Laboratory data

Experiment gives Al6Si2O13 (ceramic, mullite, grain-growth annealed (M-75), load 0.98 N) a Vickers hardness of 12.1 GPa.
Experiments find that C (amorphous, film, diamond-like carbon, filtered arc, 0.1 N load, on WC-Co or Si) has a Vickers hardness of 57.9 GPa.
Experiment gives B a Vickers hardness of 49 GPa.
Experiments find that ZrO2 (polycrystal) has a Vickers hardness of 12.9 GPa.
Experiment gives Ti3SiC2 (ceramic, 10 N load) a Vickers hardness of 4 GPa.
Experiment gives TiC (ceramic) a Vickers hardness of 20 GPa.
Experiments find that TiB2 (1 N load) has a Vickers hardness of 25.5 GPa.
Experiment gives SiC (ceramic, commercial armour ceramic, density 3.16 g/cm3) a Vickers hardness of 23 GPa.